Values from experiment

Researchers measured CaO (rock-salt, 298 K) and found that its formation enthalpy is -634.3 kJ/mol.